Values from experiment

In the laboratory, NbH0.033 (for H) shows an activation energy of diffusion of 0.1 eV.
In the laboratory, Si (for He, 1233 to 1473 K) shows an activation energy of diffusion of 1.26 eV.
According to lab measurements, NaCl (single-exponential fit, for Cl) has an activation energy of diffusion of 2.14 eV.
In the laboratory, KBr (powder, for Tl, 414 to 480 K) shows an activation energy of diffusion of 1.0191 eV.
In the laboratory, Tl (cubic, for Tl) shows an activation energy of diffusion of 0.87 eV.
According to lab measurements, Si (for He, 1373 to 1473 K) has an activation energy of diffusion of 1.26 eV.
In the laboratory, Ti (β (bcc), self-diffusion, for Ti) shows an activation energy of diffusion of 1.35 eV.
In the laboratory, Fe91Zr9 (amorphous, relaxed amorphous alloy, for Fe) shows an activation energy of diffusion of 1.5 eV.
According to lab measurements, KCl (high impurity concentration limit, for Eu, 691 to 823 K) has an activation energy of diffusion of 1.28 eV.
In the laboratory, BaO (component attributed to Ba interstitials, for Ba, 603 to 1353 K) shows an activation energy of diffusion of 0.44 eV.
According to lab measurements, Si (indirect, inferred from nickel diffusion assuming vacancy mechanism, for Si) has an activation energy of diffusion of 4.5 eV.
According to lab measurements, CdS (fast component, for Ag, 573 to 773 K) has an activation energy of diffusion of 0.8 eV.